| compound | melting point [K], measured |
|---|---|
| Pa (approximate) | 1848 |
| AgCl | 726 |
| Ce (cI) | 1071 |
| H2 (solid, normal isotopic composition, room-temperature ortho-para mixture) | 13.957 |
| Be (P63/mmc, hcp) | 1555 |
| RbAu | 771 |
| NaCN (cubic) | 837 |
| LiNO3 | 522 |
| Sm (Im-3m, β, bcc) | 1346 |
| Ag3AsS3 (hexagonal) | 763 |
| Li2SO4 | 1133 |
| GeS (Pnma, orthorhombic) | 938 |
| SiO2 (β cristobalite) | 2001 |
| HBr (Fm-3m, cubic Fm3m) | 186 |
| TaC (given for TaC(0.85-1.0)) | 4273 |
| W (metal fibre) | 3673 |